Measured properties

compound	unit cell (measured)
LuGaCuO4 (R-3m, (1,1)-type)	c = 24.28 Å
Ca10(SiO4)3(SO4)3F0.4Cl1.6 (powder, hexagonal)	a = 9.624 Å, c = 6.877 Å
NiP3 (NiP3 type, annealed at 700 C, with NiP2)	a = 7.821 Å
Rb2SnBr6 (Fm-3m, K2PtCl6 type (J1_1))	a = 10.6 Å